Laboratory data

PrAlO3 (powder, Curie-Weiss fit above 325 K, for Pr) | measured | effective paramagnetic moment 3.75 μB
ErRu2Si2 (for Er) | measured | effective paramagnetic moment 9.48 μB
Pb3Sn4FeSb2S14 (cylindrite, from Curie constant, paramagnetic regime above 30 K, for Fe) | measured | effective paramagnetic moment 4.8 μB
RuEuCeSr2Cu2O10 (ceramic, Ru-1222, Ru contribution after subtracting Nb analogue, at 10 kOe, for Ru) | measured | effective paramagnetic moment 2.13 μB